Experimental results

Researchers measured NaBrO3 (cubic) and found that its unit cell is a = 6.73 Å.
When In2Se3 (P61, γ) is measured, the unit cell is a = 7.11 Å, c = 19.34 Å.
When HgBa2Ca2Cu3O8 (oxygen content 8+δ) is measured, the unit cell is a = 3.85 Å, c = 15.85 Å.
When K2MnF4 (tetragonal, 4.2 K) is measured, the unit cell is c = 13.24 Å.
Researchers measured MgSO4 (orthorhombic) and found that its unit cell is a = 5.18 Å, b = 7.89 Å, c = 6.51 Å.
When In2O3 (298 K) is measured, the unit cell is a = 10.12 Å.
Researchers measured SmNi2Sn2 (I4/mmm, CeAl2Ga2 type) and found that its unit cell is a = 4.39 Å, c = 10.09 Å.
When Rb2SnBr6 (J1_1 (K2PtCl6 type)) is measured, the unit cell is a = 10.6 Å.
When FeSe (P63/mmc, NiAs type) is measured, the unit cell is a = 3.65 Å, c = 5.99 Å.
Researchers measured NaCaB5O9(H2O)5 (probertite) and found that its unit cell is a = 13.43 Å, b = 12.57 Å, c = 6.59 Å.
Researchers measured Ag0.70Tb3SiSe7 (hexagonal) and found that its unit cell is a = 10.36 Å, c = 5.93 Å.
When Ba10(CrO4)6(OH)2 (P63, apatite) is measured, the unit cell is a = 10.43 Å, c = 7.89 Å.
When Eu2Ru2O7 (Fd-3m, pyrochlore) is measured, the unit cell is a = 10.25 Å.
Researchers measured SnS2 (film, β, hexagonal, sprayed at 350 C, 0.06 mol/l Sn precursor) and found that its unit cell is a = 3.61 Å, c = 5.89 Å.
Researchers measured Tb0.914Y0.086 (300 K) and found that its unit cell is a = 3.61 Å, c = 5.69 Å.
When TaSe2 (P-3m1, 1T) is measured, the unit cell is c = 6.27 Å.